{"formula": "NH4Br(NH3)3 (solid)", "source": "measured", "melting point [°C]": 13.7}
{"formula": "B10H14", "source": "measured", "melting point [°C]": 99.5}
{"formula": "BeO", "source": "measured", "melting point [°C]": 2440}
{"formula": "SnCl2 (anhydrous)", "source": "measured", "melting point [°C]": 246}
{"formula": "Rb2S5 (orthorhombic)", "source": "measured", "melting point [°C]": 225}
{"formula": "La4Ti9O24 (incongruent)", "source": "measured", "melting point [°C]": 1455}
{"formula": "CdSO4 (rhombic)", "source": "measured", "melting point [°C]": 1000}
{"formula": "Ca0.22Mn0.78SiO3 (solid solution at melting minimum)", "source": "measured", "melting point [°C]": 1184}